Experiments find that Nd0.5Sr0.5MnO3 (approximate; paramagnetic insulator to ferromagnetic metal; charge-ordered insulator below about 160 K) has a Curie temperature of 255 K.

Experiment gives BaNiFe17O27 (P63/mmc, W-type) a Curie temperature of 793 K.

Experiments find that La0.65Sr0.3Ce0.05Mn0.9Cu0.1O3 (rhombohedral) has a Curie temperature of 305 K.

Experiment gives La0.8Ca0.2MnO3 (approximate) a Curie temperature of 200 K.

Experiments find that NdOs4As12 has a Curie temperature of 1.1 K.

Experiments find that Co2HfAl has a Curie temperature of 193 K.

Experiment gives Pd2F6 a Curie temperature of 10 K.

Experiments find that NiFe2O4 (Fd-3m, ceramic, spinel, ferrite phase in PZT composite) has a Curie temperature of 850 K.

Experiments find that Co0.76Fe1.24P has a Curie temperature of 459 K.

Experiment gives USbSe (P4/nmm, PbFCl type) a Curie temperature of 125 K.

Experiment gives Fe0.25Co0.75 a Curie temperature of 1140 K.

Experiment gives Sn0.95Co0.05O2 (film, 5% Co-doped dilute magnetic oxide) a Curie temperature of 650 K.

Experiment gives Au2MnAl a Curie temperature of 230 K.

Experiments find that HoCo4B has a Curie temperature of 396 K.

Experiments find that TmFe4B (P6/mmm, CeCo4B type) has a Curie temperature of 610 K.

Experiments find that Mn1.5V1.5O4 (Fd-3m, spinel) has a Curie temperature of 56 K.

Experiments find that Fe0.749Al0.251 (FeAl-ordered, approximate, on cooling) has a Curie temperature of 880 K.

Experiments find that Ba2Mg2Fe12O22 (Y-type hexaferrite) has a Curie temperature of 553 K.

Experiments find that Gd0.8Ho0.2Ni5 has a Curie temperature of 35 K.

Experiments find that La0.5Ca0.5MnO3 (approximate) has a Curie temperature of 250 K.

Experiments find that Rb(Zn0.83Li0.10Mn0.07)4As3 has a Curie temperature of 24 K.

Experiment gives UP0.75S0.25 (Fm-3m, rocksalt, approximate; ferromagnetic only at intermediate temperatures, antiferromagnetic type IA below 20 K) a Curie temperature of 100 K.

Experiment gives GdN (fcc) a Curie temperature of 60 K.

Experiments find that Cu1.5Cr2Te4 (approximate) has a Curie temperature of 260 K.

Experiment gives Pr1.5Ce0.5Fe17 (rhombohedral) a Curie temperature of 264 K.

Experiment gives (Pr0.995Gd0.005)3Tl a Curie temperature of 15 K.

Experiment gives Gd0.028Er0.972Al2 a Curie temperature of 20 K.

Experiments find that LaFe11.06Co0.86Si1.08 (peak of magnetic entropy change, 0-1 T) has a Curie temperature of 276 K.

Experiments find that La0.65Sr0.35Mn0.9Cu0.1O3 has a Curie temperature of 355 K.

Experiment gives UCoGe (Pnma, TiNiSi type, annealed, RRR 30) a Curie temperature of 2.8 K.

Experiments find that La0.5Pr0.5Fe11.5Si1.5C0.3 (Fm-3c, NaZn13 type) has a Curie temperature of 211 K.

Experiment gives Er0.7Pr0.3 (polycrystal) a Curie temperature of 34 K.